{"formula": "DyH2 (Fm-3m, fluorite, 298 K)", "source": "experimental", "unit cell": "a = 5.2 Å"}
{"formula": "NH4Cl0.711Br0.289 (powder, solid)", "source": "experimental", "unit cell": "a = 3.929 Å"}
{"formula": "Cs2Mo6Se6 (P63/m)", "source": "experimental", "unit cell": "a = 9.51 Å, c = 4.48 Å"}
{"formula": "WO3 (β, triclinic, 283 K)", "source": "experimental", "unit cell": "a = 7.3 Å, b = 7.52 Å, c = 7.69 Å"}
{"formula": "Fe0.94O (Fm-3m, powder, NaCl-type cubic (B1))", "source": "experimental", "unit cell": "a = 4.307 Å"}
{"formula": "CuLa3SnS7 (hexagonal)", "source": "experimental", "unit cell": "a = 10.27 Å"}
{"formula": "YbAs4Se7 (orthorhombic)", "source": "experimental", "unit cell": "a = 6.85 Å, b = 23.52 Å, c = 4.06 Å"}
{"formula": "CdTe (zincblende, 300 K)", "source": "experimental", "unit cell": "a = 6.481 Å"}
{"formula": "InSb (300 K)", "source": "experimental", "unit cell": "a = 6.47 Å"}
{"formula": "BaZn2Fe16O27 (P63/mmc, W-type)", "source": "experimental", "unit cell": "c = 32.85 Å"}
{"formula": "GdCo5 (P6/mmm, CaZn5 type)", "source": "experimental", "unit cell": "a = 4.978 Å, c = 3.973 Å"}
{"formula": "VC0.863 (powder, V8C7 ordered cubic)", "source": "experimental", "unit cell": "a = 8.33 Å"}
{"formula": "Zn2SiO4 (R-3, willemite)", "source": "experimental", "unit cell": "a = 13.938 Å, c = 9.31 Å"}
{"formula": "TiO2 (powder, TiO2-B, nanowires 50-200 nm wide)", "source": "experimental", "unit cell": "a = 12.288 Å, b = 3.759 Å, c = 6.482 Å"}
{"formula": "MnSc2S4 (Fd-3m, spinel)", "source": "experimental", "unit cell": "a = 10.623 Å"}
{"formula": "(NH4)Fe(SO4)2 (H3_2 type)", "source": "experimental", "unit cell": "a = 4.84 Å, c = 8.33 Å"}